Measured properties

## VFe2Se4
Measured results
Curie temperature: 155 K